When KF (933 to 1063 K) is measured, the activation energy of ionic conduction is 2.3 eV.
Researchers measured Ce0.84Gd0.08Pr0.08O2 (ceramic, total conductivity, for O) and found that its activation energy of ionic conduction is 0.77 eV.
Researchers measured Li6PS5Br (polycrystal, solution-synthesised, dried at 150 C, unsintered, for Li) and found that its activation energy of ionic conduction is 0.45 eV.
When Al(OH)3 (protonic, anomalous region II just before dehydration, H2-saturated Pd electrodes, for H) is measured, the activation energy of ionic conduction is 1.6 eV.
When AgBr (from fit of sigma, 523 to 618 K) is measured, the activation energy of ionic conduction is 0.89 eV.
When Ba7Nb3.8Mo1.2O20.1 (ceramic, bulk conductivity, dry air, for O, 579 to 675 K) is measured, the activation energy of ionic conduction is 0.41 eV.
When Na3Zr2PSi2O12 (polycrystal, pressed microcrystals, for Na) is measured, the activation energy of ionic conduction is 0.29 eV.
When LiI (for Li, 613 to 693 K) is measured, the activation energy of ionic conduction is 1.1 eV.
Researchers measured SrO (high temperature, Frenkel defect formation and O interstitial migration, for O) and found that its activation energy of ionic conduction is 2 eV.
When NaI (from fit of sigma, not sigma T, 573 to 934 K) is measured, the activation energy of ionic conduction is 1.4 eV.
When KCN (593 to 903 K) is measured, the activation energy of ionic conduction is 1.3 eV.
When NaAl11O17 (β-alumina, activation energy of effective Na mobility, no 1/T in prefactor, for Na) is measured, the activation energy of ionic conduction is 0.14 eV.